## NH4LiSO4 (295.15 K)
Measured results
elastic constant C12: 19.7 GPa

## TeO2 (P41212, paratellurite)
Measured results
elastic constant C12: 51.2 GPa

## Cu0.9583Si0.0417
Measured results
elastic constant C12: 124.2 GPa

## PbTe (adiabatic, 298 K)
Measured results
elastic constant C12: 7.7 GPa

## Fe3O4 (magnetite, spinel, 298 K)
Measured results
elastic constant C12: 108 GPa

## Na (Im-3m, bcc, 298 K)
Measured results
elastic constant C12: 6.1 GPa

## KCl (cubic, 298 K)
Measured results
elastic constant C12: 7.11 GPa

## Ti0.7242Nb0.2382Zr0.0197Ta0.0066O0.0112 (Im-3m, β (bcc), composition converted from wt%)
Measured results
elastic constant C12: 93 GPa